Al (atomisation enthalpy at 298 K, 298 K) was studied experimentally, and its cohesive energy equals 330 kJ/mol.
As measured, Cu (heat of sublimation) is found to have a cohesive energy of 338.3 kJ/mol.
As measured, Nb (sublimation enthalpy at 298 K, 298 K) is found to have a cohesive energy of 722.2 kJ/mol.
Ar (solid, heat of sublimation) was studied experimentally, and its cohesive energy equals 7.73 kJ/mol.
Al (enthalpy of atomization from standard state) was studied experimentally, and its cohesive energy equals 326.4 kJ/mol.
As measured, W (atomisation enthalpy at 298 K, from standard state, 298 K) is found to have a cohesive energy of 859.9 kJ/mol.
Sn (enthalpy of atomization) was studied experimentally, and its cohesive energy equals 302 kJ/mol.
As measured, Po (atomisation enthalpy at 298 K, 298 K) is found to have a cohesive energy of 146 kJ/mol.
Cs (Im-3m, bcc, sublimation enthalpy near room temperature) was studied experimentally, and its cohesive energy equals 78.7 kJ/mol.
Yb was studied experimentally, and its cohesive energy equals 152.1 kJ/mol.
Ne (solid, sublimation heat) was studied experimentally, and its cohesive energy equals 2.14 kJ/mol.
As measured, LiOH (298 K) is found to have a cohesive energy of 1111.1 kJ/mol.
As measured, Ta (enthalpy of atomization to monatomic gas at 298 K, 298 K) is found to have a cohesive energy of 786.1 kJ/mol.
As measured, Mo (Im-3m, bcc, enthalpy of formation of monatomic gas) is found to have a cohesive energy of 664 kJ/mol.
As measured, C (atomization enthalpy of standard state, 298 K) is found to have a cohesive energy of 716.7 kJ/mol.
As measured, Re (enthalpy of atomization at 298 K, from standard state, 298 K) is found to have a cohesive energy of 774 kJ/mol.
As measured, Th is found to have a cohesive energy of 571.7 kJ/mol.
As measured, Y (0 K) is found to have a cohesive energy of 420.5 kJ/mol.
As measured, Au (enthalpy of atomisation at 298 K, not 0 K, 298 K) is found to have a cohesive energy of 368.2 kJ/mol.
As measured, K (standard enthalpy of atomization) is found to have a cohesive energy of 89 kJ/mol.
Tl (0 K) was studied experimentally, and its cohesive energy equals 182 kJ/mol.
As measured, CoO (298 K) is found to have a cohesive energy of 911.8 kJ/mol.
As measured, Fe (standard enthalpy of atomization) is found to have a cohesive energy of 416 kJ/mol.
Nb was studied experimentally, and its cohesive energy equals 721.7 kJ/mol.
C (standard enthalpy of atomization at 298 K, 298 K) was studied experimentally, and its cohesive energy equals 716.68 kJ/mol.
Ta (Im-3m, bcc, standard enthalpy of atomisation) was studied experimentally, and its cohesive energy equals 781.6 kJ/mol.
Cr (enthalpy of atomization at room temperature, 298 K) was studied experimentally, and its cohesive energy equals 397 kJ/mol.
Co (fcc, heat of atomization at 298 K, 298 K) was studied experimentally, and its cohesive energy equals 440 kJ/mol.
As measured, Gd (enthalpy of atomization from standard state, 298 K) is found to have a cohesive energy of 398 kJ/mol.
Cs (atomisation enthalpy at 298 K, 298 K) was studied experimentally, and its cohesive energy equals 76.1 kJ/mol.
As measured, CaO (atomization enthalpy from thermochemical formation enthalpies) is found to have a cohesive energy of 1062.1 kJ/mol.
As measured, Hf is found to have a cohesive energy of 612.7 kJ/mol.